Take the band gap of Li4SnS4 to be 3.54 eV. CePt2Sn2 is a metal ($E_g$ = 0 eV).